When CaSO4 (P6222, at 589 nm, γ (soluble anhydrite), along c) is measured, the refractive index is 1.546.

Researchers measured CaAl2Si4O12(H2O)4 (at 589 nm, laumontite, fully hydrated, least principal value) and found that its refractive index is 1.515.

When (NH4)4Th(SO4)4(H2O)2 (least principal value) is measured, the refractive index is 1.551.

Researchers measured RbMnCl3 (P63/mmc, at 546.1 nm, hexagonal, along c) and found that its refractive index is 1.7099.

When CaSO4 (at 589 nm, anhydrite (natural, orthorhombic), least principal value) is measured, the refractive index is 1.57.

When Ge (Fd-3m, at 2600 nm, diamond) is measured, the refractive index is 4.07.

Researchers measured CaSO4(H2O)2 (at 589 nm, gypsum, single value for biaxial mineral) and found that its refractive index is 1.52.

Researchers measured Na0.2Ca0.8Al1.8Si2.2O8 (at 589 nm, plagioclase (bytownite), low temperature modification, greatest principal value) and found that its refractive index is 1.5778.

Researchers measured Mg3Si4O10(OH)2 (at 589 nm, talc, single value for birefringent mineral) and found that its refractive index is 1.58.

Researchers measured Mn2(AsO4)(OH) (at 589 nm, sarkinite, least principal value) and found that its refractive index is 1.793.

When Be3Al2Si6O18 (at 589 nm, beryl, synthetic emerald, least principal value) is measured, the refractive index is 1.561.

When Fe2(SO4)3(H2O)9 (R-3, at 589 nm, paracoquimbite, along c) is measured, the refractive index is 1.555.